{"formula": "Fe5C2 (third of three Fe sites, for Fe, 298 K)", "source": "experimental", "hyperfine field [kOe]": 110}
{"formula": "CuFeS2 (chalcopyrite, tetrahedral Fe3+ site, approximate, for Fe, 77 K)", "source": "experimental", "hyperfine field [kOe]": 370}
{"formula": "Rh2MnGe (Fm-3m, L2_1 Heusler, 2 at% Sn substituted at Ge site, for Sn, 77 K)", "source": "experimental", "hyperfine field [kOe]": 48}
{"formula": "CdCr2S4 (Fd-3m, polycrystal, spinel, isotropic part, for Cd, 4.2 K)", "source": "experimental", "hyperfine field [kOe]": 167}
{"formula": "Fe3O4 (film, magnetite, lower-field sextet, laser-treated steel surface C1, for Fe, 298 K)", "source": "experimental", "hyperfine field [kOe]": 454}
{"formula": "Fe3O4 (magnetite, B site Fe3+, first component, for Fe, 82 K)", "source": "experimental", "hyperfine field [kOe]": 533}
{"formula": "Fe4N (face-center site, for Fe, 300 K)", "source": "experimental", "hyperfine field [kOe]": 215}
{"formula": "CsFeF4 (for Fe, 4.2 K)", "source": "experimental", "hyperfine field [kOe]": 540}
{"formula": "Fe2.9Sn0.1O4 (powder, Sn4+ on B site, for Sn, 300 K)", "source": "experimental", "hyperfine field [kOe]": 197}
{"formula": "Fe (dilute implanted impurity with one nearest-neighbour vacancy (133Xe source), for Cs)", "source": "experimental", "hyperfine field [kOe]": 135}
{"formula": "NiFe2O4 (Fd-3m, spinel, A (tetrahedral) site, for Fe)", "source": "experimental", "hyperfine field [kOe]": 506}
{"formula": "Rh2MnSn (Fm-3m, L2_1 Heusler, Sn site, near 0 K, for Sn, 0 K)", "source": "experimental", "hyperfine field [kOe]": 21}